As measured, Rb (273 K) is found to have a thermal conductivity of 56 W/(m K).
Cd (273 K) was studied experimentally, and its thermal conductivity equals 93 W/(m K).
As measured, Ni (film, electrodeposited) is found to have a thermal conductivity of 105 W/(m K).
Y3Al5O12 (Nd-doped) was studied experimentally, and its thermal conductivity equals 13 W/(m K).
Au (fcc, room temperature or 0-100 C mean) was studied experimentally, and its thermal conductivity equals 293 W/(m K).
As measured, I (373.2 K) is found to have a thermal conductivity of 0.4 W/(m K).
As measured, Si (fcc, 298 K) is found to have a thermal conductivity of 148 W/(m K).
CoSb3 (skutterudite, 298 K) was studied experimentally, and its thermal conductivity equals 11 W/(m K).